Laboratory data

According to lab measurements, N2 (cubic, cryogenic solid) has a unit cell of a = 5.66 Å.
According to lab measurements, LaFe12B6 (R-3m, SrNi12B6 type, 298 K) has a unit cell of c = 7.607 Å.
According to lab measurements, ZrC (Fm-3m, B1 (NaCl), MC_x) has a unit cell of a = 4.698 Å.
According to lab measurements, Ca9.7Sb0.3(PO4)6F2 (P63/m, apatite) has a unit cell of a = 9.371 Å, c = 6.887 Å.
In the laboratory, Bi2Sr2CuO6 (2201, orthorhombic, oxygen content nominal) shows a unit cell of a = 5.362 Å, b = 5.383 Å, c = 24.384 Å.
In the laboratory, Pb2(UO2)(AsO4)2 (hallimondite) shows a unit cell of a = 7.123 Å, b = 10.469 Å, c = 6.844 Å.
According to lab measurements, Sm0.5Ca0.5Mn0.9Co0.1O3 (powder, orthorhombic perovskite, 298 K) has a unit cell of a = 5.414 Å, b = 7.553 Å, c = 5.376 Å.
In the laboratory, DyCo0.56Ge2 (CeNiSi2 type) shows a unit cell of a = 4.098 Å, b = 16.07 Å, c = 4.02 Å.
In the laboratory, Na0.2Ca0.8Al1.8Si2.2O8 (bytownite) shows a unit cell of a = 8.171 Å, b = 12.869 Å, c = 14.181 Å.
In the laboratory, NdAg(PO3)4 (type II) shows a unit cell of a = 9.947 Å, b = 13.17 Å, c = 7.271 Å.
According to lab measurements, Ca2Na(H2O)6Al5Si5O20 (thomsonite) has a unit cell of a = 13.104 Å, b = 13.057 Å, c = 13.246 Å.
In the laboratory, SiC (hexagonal (listed as wurtzite)) shows a unit cell of a = 3.081 Å, c = 15.117 Å.